In the laboratory, Ga0.38In0.62As (film, InAs-like mode, 300 K) shows a zone-centre TO phonon of 28 meV.
According to lab measurements, GaP (F-43m, zincblende, 298 K) has a zone-centre TO phonon of 45 meV.
According to lab measurements, AlAs (300 K) has a zone-centre TO phonon of 45 meV.
According to lab measurements, Ga0.5In0.5As (film, InAs-like mode, 300 K) has a zone-centre TO phonon of 28 meV.
According to lab measurements, GaP (573 K) has a zone-centre TO phonon of 44 meV.
In the laboratory, InSb (F-43m, zincblende) shows a zone-centre TO phonon of 23 meV.